Values from experiment

KH2PO4 (at 1100 nm) by measurement -> refractive index 1.49
TiN0.2C0.8 (at 650 nm) by measurement -> refractive index 2.45
Mn3Al2Si3O12 (Ia-3d, at 589 nm, spessartine garnet, natural gem) by measurement -> refractive index 1.8
Mg3Ce2(NO3)12(H2O)24 (at 656.3 nm, hexagonal, along c) by measurement -> refractive index 1.5135
K2SO4 (at 434 nm, orthorhombic, least principal value) by measurement -> refractive index 1.5012
BaB2O4 (at 266 nm, β, in the basal plane) by measurement -> refractive index 1.7618
K5Sm(SO4)4 (at 488 nm, least principal value) by measurement -> refractive index 1.556
Na4Al3Si3O12Cl (at 589 nm, sodalite) by measurement -> refractive index 1.483
KAlSi3O8 (at 589 nm, orthoclase, least principal value) by measurement -> refractive index 1.5168
TiO2 (P42/mnm, at 546.1 nm, rutile, along c, 293 K) by measurement -> refractive index 2.946
AgBr (at 431 nm) by measurement -> refractive index 2.36
PbSiO3 (amorphous, at 589 nm) by measurement -> refractive index 1.915
SbI3 (at 589 nm, middle principal value) by measurement -> refractive index 2.78
NaCl (Fm-3m, at 656.3 nm, rock salt, relative to air, 291 K) by measurement -> refractive index 1.5407
CaAl4Si2O10(OH)2 (at 589 nm, margarite, single value for birefringent crystal) by measurement -> refractive index 1.65
Na2SiO3 (at 589 nm, greatest principal value) by measurement -> refractive index 1.51
Se (at 5300 nm, trigonal, in the basal plane) by measurement -> refractive index 2.645
Rb2Mn(SO4)2(H2O)6 (at 589 nm, Tutton's salt, least principal value) by measurement -> refractive index 1.4767
K2(UO2)2(Si2O5)3(H2O)4 (at 589 nm, weeksite, greatest principal value) by measurement -> refractive index 1.606
CaMg(B3O4(OH)3)2(H2O)3 (P2/c, at 589 nm, hydroboracite, greatest principal value) by measurement -> refractive index 1.569
NaI (at 410 nm, Tl-doped) by measurement -> refractive index 1.85
Al2SiO5 (at 589 nm, andalusite, mean of principal indices) by measurement -> refractive index 1.639
CdTe (at 2000 nm) by measurement -> refractive index 2.71
KNO3 (at 589 nm, niter, middle principal value) by measurement -> refractive index 1.504